{"formula": "CsI (for Cs-I)", "source": "measured", "bond length [Å]": 3.955}
{"formula": "CsHSO4 (S-OH bond, to hydroxyl oxygen, for S-O)", "source": "measured", "bond length [Å]": 1.57}
{"formula": "Bi4Cu4S9 (Pnma, mean, three-coordinated Cu, for Cu-S)", "source": "measured", "bond length [Å]": 2.25}
{"formula": "FeOCl (Pmmn, shorter of two Fe-O distances, for Fe-O)", "source": "measured", "bond length [Å]": 1.964}
{"formula": "MoOCl3 (P21/c, monoclinic, shortest Mo-Cl, for Mo-Cl)", "source": "measured", "bond length [Å]": 2.26}
{"formula": "YMnO3 (hexagonal, apical Mn-O1, after strong-gravity treatment, for Mn-O, 298 K)", "source": "measured", "bond length [Å]": 1.886}
{"formula": "CaMgSiO4 (Pnma, olivine, mean of M(1) octahedron, for Mg-O)", "source": "measured", "bond length [Å]": 2.135}
{"formula": "UO2SeO4(H2O)4 (C2/c, uranyl bond, for U-O)", "source": "measured", "bond length [Å]": 1.75}
{"formula": "La4Re6O19 (for Re-Re)", "source": "measured", "bond length [Å]": 2.415}
{"formula": "As (R-3m, arsenic type (A7), for As-As, 298 K)", "source": "measured", "bond length [Å]": 2.516}
{"formula": "Th2Zn17 (R-3m, Th2Zn17 type, for Th-Zn)", "source": "measured", "bond length [Å]": 3.01}
{"formula": "Ti2Nb6Cl14O4 (mean, inner O ligand, for Nb-O)", "source": "measured", "bond length [Å]": 2.026}
{"formula": "CsCuCl3 (shorter of two equatorial distances, for Cu-Cl)", "source": "measured", "bond length [Å]": 2.28}
{"formula": "Ti5Te4 (Ti5Te4 type, tI18, for Ti-Te)", "source": "measured", "bond length [Å]": 2.77}
{"formula": "Ge (amorphous, film, sputtered at 625 K substrate temperature, for Ge-Ge)", "source": "measured", "bond length [Å]": 2.47}
{"formula": "Fe1.32Mo6S8 (R-3, rhombohedral, shortest intracluster distance, within Mo3 triangle, for Mo-Mo)", "source": "measured", "bond length [Å]": 2.693}
{"formula": "Ta3B4 (pair in double B chain, for B-B)", "source": "measured", "bond length [Å]": 1.54}
{"formula": "LaMgAl11O19 (P63/mmc, magnetoplumbite, mean, octahedral 2a site, for Al-O)", "source": "measured", "bond length [Å]": 1.88}
{"formula": "Bi2Te3 (shorter of two intralayer bonds, for Bi-Te)", "source": "measured", "bond length [Å]": 3.06}
{"formula": "Zn2SiO4 (willemite, mean over the four bonds of site Zn2, for Zn-O)", "source": "measured", "bond length [Å]": 1.976}
{"formula": "Na3Hg2 (within square Hg4 units, for Hg-Hg)", "source": "measured", "bond length [Å]": 2.98}
{"formula": "RuP2 (loellingite, four of the six metal-anion bonds, for Ru-P, 298 K)", "source": "measured", "bond length [Å]": 2.371}
{"formula": "MnSb (P63/mmc, NiAs type, for Mn-Sb)", "source": "measured", "bond length [Å]": 2.78}
{"formula": "Nb3Ga (Pm-3n, A15, for Nb-Nb)", "source": "measured", "bond length [Å]": 2.582}